Experimental results

Ni (cubic, 293 K) | experimental | density 8.9 g/cm³
Eu2GeS4 (monoclinic, directly measured) | experimental | density 4.86 g/cm³
Er (hcp (α), 293 K) | experimental | density 9.06 g/cm³
CaSrSiO4 (Pna21, α'L) | experimental | density 3.946 g/cm³
As (α, hexagonal, 287 K) | experimental | density 5.727 g/cm³
NbN (Fm-3m, NaCl type) | experimental | density 8.4 g/cm³
HgS (cinnabar, from specific gravity) | experimental | density 8.1 g/cm³
Be3Al2Si6O18 (beryl, golden beryl) | experimental | density 2.66 g/cm³
KMgSO4Cl (anhydrokainite) | experimental | density 2.2 g/cm³
Mn2SiS4 (orthorhombic) | experimental | density 3.157 g/cm³
Gd(NO3)3(H2O)6 (triclinic) | experimental | density 2.322 g/cm³
FePb5Sn3Sb2S14 (P-1, franckeite, measured specific gravity) | experimental | density 5.9 g/cm³
Ce2O3 (hexagonal) | experimental | density 6.861 g/cm³
Sb2O4 (297 K) | experimental | density 6.47 g/cm³
ZrC (cubic, theoretical density) | experimental | density 6.56 g/cm³
Sm2(SO4)3 (sample not very pure, 296 K) | experimental | density 4.059 g/cm³